Reported measurements

| formula | melting point [°C], measured |
|---|---|
| Zr (commercial purity) | 1855 |
| SnF2 (monoclinic) | 213 |
| NaEuF4 (incongruent) | 825 |
| BaTiO3 (hexagonal, congruent) | 1635 |
| HoB4 (tetragonal) | 2500 |
| MgCl2 (CdCl2 type) | 715 |
| ZnAl2O4 (gahnite) | 1950 |
| NdPO4 | 1975 |
| B4H10 | -119.8 |
| CaCl2 | 782 |
| Rb3BiCl6 (α) | 610 |
| K3Gd(SO4)3 (incongruent) | 900 |
| TiBr4 | 40 |
| CoS | 1160 |
| NiWO4 | 1270 |
| TlSCN (tetragonal) | 260 |
| ZrB2 | 3245 |
| SrBi2B2O7 (incongruent) | 750 |
| CdCl2 | 564 |
| Tl4GeS4 | 415 |
| Tl4PbSe3 (congruent) | 519 |
| Bi (freezing point) | 271.44 |
| Fe3O4 (Fd-3m, magnetite, spinel) | 1590 |
| AsF5 | -80.8 |